Laboratory data

[measured] ZnMn2O4 (I41/amd, distorted spinel, shorter 4 of 6 bonds, Jahn-Teller distorted, for Mn-O): bond length = 1.93 Å
[measured] Eu2SiO4 (P21/c, monoclinic low-temperature form, β-Ca2SiO4 type, mean for eightfold-coordinated Eu(1), for Eu-O): bond length = 2.62 Å